composition	unit cell (measured)
Na6Si2Te6 (K6Sn2Te6 type)	a = 8.786 Å, b = 12.78 Å, c = 8.864 Å
Mg2Zn3 (precipitate in Mg alloy, gamma 138 deg)	a = 17.24 Å, b = 14.45 Å, c = 5.2 Å
Cu2ZnSn(S0.37Se0.63)4 (film)	a = 5.597 Å, c = 11.136 Å
OsTi (Pm-3m, B2)	a = 3.077 Å
Pu (δ′ (body-centered tetragonal), 738 K)	a = 3.34 Å, c = 4.44 Å
SrH2 (orthorhombic)	a = 6.363 Å, b = 7.343 Å, c = 3.875 Å
PbF2 (Fm-3m, CaF2 type (C1), phase stable above 200 C)	a = 5.93 Å
Cu2In (P63/mmc, NiAs type)	a = 4.27 Å, c = 5.24 Å
Sr3Ca11Cu24O41 (chain-ladder composite, orthorhombic, CuO2 chain subsystem of composite crystal)	c = 2.76 Å
Pd3Ti (hP16)	a = 5.49 Å
Tl2BaFe(NO2)6 (J2_1 or related structure)	a = 10.55 Å
HgGa2S4 (I-4)	a = 5.49 Å
RbYP2O7 (NaFeP2O7 (I) type)	a = 7.705 Å, b = 10.947 Å, c = 8.662 Å
WO3 (monoclinic (low-temperature), phase stable below 233 K)	a = 5.27 Å, b = 5.16 Å, c = 7.67 Å
Pu (γ, orthorhombic, 509 K)	a = 3.158 Å, b = 5.768 Å, c = 10.162 Å
MgLa6Ge2S14 (hexagonal)	c = 5.81 Å
Cs2FeF5 (298 K)	a = 7.84 Å, b = 5.95 Å, c = 12.567 Å
NdCo3Ga9	a = 4.119 Å, b = 12.086 Å, c = 17.146 Å
Bi1.6Pb0.4Sr2Ca2Cu3O10 (Bi2223)	a = 5.413 Å, b = 5.413 Å, c = 37.1 Å
SmCo2Ge2 (I4/mmm, CeAl2Ga2 type)	a = 4.016 Å, c = 10.133 Å
Ta4AlC3 (β (413 MAX phase))	a = 3.087 Å, c = 23.7 Å
Ba2CeBiO6 (Fm-3m)	a = 8.754 Å
SrHfO3 (perovskite type, pseudocubic subcell; orthorhombic symmetry)	a = 4.069 Å
CaCu3Rh4O12 (Im-3, cubic AA'3B4O12-type perovskite)	a = 7.394 Å